Measurements on CuCl2(H2O)2 (Pmna, at 589 nm, eriochalcite, greatest principal value) yield a refractive index of 1.745.

Measurements on CdTe (at 400 nm) yield a refractive index of 3.43.

By experiment, one obtains for CaV2O6(H2O)4 (at 589 nm, rossite, artificial crystals, middle principal value) a refractive index of 1.77.

Measurements on CuCl2(H2O)2 (at 589 nm, eriochalcite, greatest principal value) yield a refractive index of 1.742.

By experiment, one obtains for Sc2O3 (film, at 248 nm) a refractive index of 2.11.

By experiment, one obtains for InAs (long-wavelength electronic limit n_inf, extrapolated) a refractive index of 3.44.

Measurements on Al2O3 (amorphous, film, pyrolytic deposition below 800 C) yield a refractive index of 1.66.

By experiment, one obtains for KCaMgAl5Si13O36(H2O)15 (P-6m2, at 589 nm, offretite, along c) a refractive index of 1.486.

By experiment, one obtains for As2S3 (amorphous, at 630 nm) a refractive index of 2.61.

By experiment, one obtains for CdSe (at 1060 nm, hexagonal (6mm), in the basal plane, 293 K) a refractive index of 2.54.

Measurements on (NH4)2Zn(SO4)2(H2O)6 (at 589 nm, monoclinic, least principal value) yield a refractive index of 1.489.

By experiment, one obtains for Ca2Mg5Si8O22(OH)2 (at 589 nm, tremolite, greatest principal value) a refractive index of 1.62.

Measurements on BaU6O19(H2O)11 (at 589 nm, billietite, middle principal value) yield a refractive index of 1.8.

By experiment, one obtains for GaN (P63mc, at 1240 nm, wurtzite) a refractive index of 2.35.

Measurements on Al2O3 (at 587.6 nm, sapphire) yield a refractive index of 1.768.

By experiment, one obtains for SiO2 (at 5000 nm, quartz, along c) a refractive index of 1.4189.